Q: What static permittivity has been measured for Ta2O5 (film, at microwave frequencies)?
A: 27.

Task: give the experimental result for SrBi4Ti4O15 (amorphous, film, at 1 kHz, spin-coated, annealed at 500 C).
Answer: static permittivity 178.5

Task: give the experimental result for Ba3Co0.125Mg0.875Ta2O9 (ceramic, microwave frequency).
Answer: static permittivity 23

Q: What static permittivity has been measured for InSe (along c, 298 K)?
A: 6.9.

Q: What static permittivity has been measured for LiNbO3 (X-cut, clamped, along a)?
A: 44.

Q: What static permittivity has been measured for Si?
A: 11.97.

Q: What static permittivity has been measured for MgO (at 100 Hz to 10 kHz, 298 K)?
A: 9.65.

Task: give the experimental result for Na0.47Bi0.47Ba0.06TiO3 (film, approximate, 100 Hz-1 MHz, polycrystalline film grown at 650 C on Pt, 298 K).
Answer: static permittivity 1000